KBaBP2O8 (I-42d, longer P-O bond, O(2) bridging to B, for P-O, 298 K) by measurement -> bond length 1.568 Å
Na2ZnCl4(H2O)3 (P31m, O of water molecule, for Na-O) by measurement -> bond length 2.35 Å
K2PbCu(NO2)6 (equatorial and axial equal, for Cu-N) by measurement -> bond length 2.11 Å
NdCo9Si2 (I41/amd, BaCd11-derived tetragonal, average over Co neighbours of 4b site, for Co-Co) by measurement -> bond length 2.623 Å
Bi1.8Ce0.2Mo3O12 (powder, ordered defect scheelite, Mo(3)-O(11) bond, for Mo-O) by measurement -> bond length 1.88 Å
Se (rhombohedral, for Se-Se) by measurement -> bond length 2.35 Å
TiH2 (for Ti-H) by measurement -> bond length 1.93 Å
SNSbF6 (Pbca, not corrected for libration, for S-N, 293 K) by measurement -> bond length 1.361 Å
Y3Fe5O12 (Ia-3d, garnet, dodecahedral site, shorter of two distances, for Y-O) by measurement -> bond length 2.356 Å
Nb6Cl14 (orthorhombic, bridging Cl, for Nb-Cl) by measurement -> bond length 2.4 Å
YBa2Cu3O6 (P4/mmm, tetragonal, Cu(2)-O(2) in-plane bond, for Cu-O) by measurement -> bond length 1.94 Å
Cu2FeSnS4 (I-42m, for Fe-S) by measurement -> bond length 2.36 Å
Mo6Se8 (average M-M distance within the M6 cluster, for Mo-Mo) by measurement -> bond length 2.76 Å
Y2O3 (for Y-O) by measurement -> bond length 2.25 Å
Cs6Mo24Se26 (R-3, within Mo(3) triangle, for Mo-Mo) by measurement -> bond length 2.656 Å
Pt(NH3)4PtCl4 (for Pt-Cl) by measurement -> bond length 2.34 Å